Na6Sn4Se11(H2O)22 (monoclinic) | lab-measured | monoclinic angle β 96 °
Lu2SiO5 (monoclinic C2/c) | lab-measured | monoclinic angle β 102 °
Cu5Zn4Te3O18 (monoclinic) | lab-measured | monoclinic angle β 93 °
Rh2Al9 (Co2Al9 type) | lab-measured | monoclinic angle β 95 °
(NH4)3KNa2Fe2(SO4)3Cl5 (therasiaite) | lab-measured | monoclinic angle β 108 °
Sb5O7I (6MA2 (epsilon)) | lab-measured | monoclinic angle β 120 °
MnFe2(PO4)2(OH)2(H2O)4 (earlshannonite) | lab-measured | monoclinic angle β 94 °
CoAs2 (arsenopyrite, 298 K) | lab-measured | monoclinic angle β 116 °
Sc5Cl8C | lab-measured | monoclinic angle β 130 °
Mg3Si2O5(OH)4 (clinochrysotile 2Mc1) | lab-measured | monoclinic angle β 93 °
LiCaGaN2 (monoclinic, 173 K) | lab-measured | monoclinic angle β 90 °
Cu2(OH)3I (botallackite type) | lab-measured | monoclinic angle β 95 °